| Crystal | Band gap (eV) |
|---|---|
| Al0.8Ga0.2Sb | 1.49 |
| AuGa | 0 |